Experiment gives InP (cubic) a melting point of 1340 K.
Experiment gives WO3 a melting point of 1750 K.
Experiment gives W2C a melting point of 3140 K.
Experiments find that Bi has a melting point of 544 K.
Experiments find that LaB6 has a melting point of 2990 K.
Experiments find that SrTiO3 has a melting point of 2310 K.
Experiment gives H3PO3 a melting point of 343 K.
Experiment gives KMgF3 a melting point of 1340 K.
Experiment gives CuCl (P63mc, wurtzite) a melting point of 696 K.
Experiment gives B2Se3 a melting point of 753 K.
Experiments find that TiC has a melting point of 3430 K.
Experiment gives Cs2SO4 (hexagonal) a melting point of 1290 K.